## Y2Ba4Cu7O14 (Y247, approximate value)
Measured results
superconducting temperature: 40 K

## Ti0.15Tc0.85 (I-43m, polycrystal, α-Mn, annealed at 1500 C)
Measured results
superconducting temperature: 7.9 K

## Bi (amorphous, film, evaporated on helium-cooled substrate)
Measured results
superconducting temperature: 6 K

## Nb3Ge (Pm-3n, A15, onset, broad transition, CVD sample)
Measured results
superconducting temperature: 21.8 K

## Pb0.8Sn0.2Mo6S8 (polycrystal, onset, hot isostatically pressed at 800 C and 14 MPa)
Measured results
superconducting temperature: 14.2 K

## (Fe2As2)(Ca6(Al0.33Ti0.67)4O11) (polycrystal, zero resistivity, nominal composition)
Measured results
superconducting temperature: 23 K

## Lu0.75Th0.25Rh4B4 (tetragonal)
Measured results
superconducting temperature: 11.9 K

## GeMo3 (Pm-3n, Cr3Si type)
Measured results
superconducting temperature: 1.75 K